Measured properties

Bi0.51Pb0.49Ni0.255Ti0.745O3 (ceramic, approximate, morphotropic phase boundary composition) | experimental | ferroelectric Curie temperature 400 °C
Bi9Ti3Fe5O27 (layer-structure oxide, ferroelectricity marked uncertain) | experimental | ferroelectric Curie temperature 830 °C
PbTiO3 (approximate) | experimental | ferroelectric Curie temperature 500 °C
PbBi2Ta2O9 (Bi4Ti3O12-related layered perovskite) | experimental | ferroelectric Curie temperature 430 °C
Bi3TiNbO9 (layered perovskite) | experimental | ferroelectric Curie temperature 909 °C
Ba4Nd2Fe2Nb8O30 (tungsten bronze, approximate) | experimental | ferroelectric Curie temperature 55 °C
CaBi4Ti4O15 (layer-structure oxide, ferroelectricity marked uncertain) | experimental | ferroelectric Curie temperature 790 °C
SrBi2Nb1.8V0.2O9 (ceramic, layered perovskite, approximate value) | experimental | ferroelectric Curie temperature 430 °C
Ba0.54Sr0.46Nb2O6 (on cooling, doped with 0.5 wt% La2O3) | experimental | ferroelectric Curie temperature 94 °C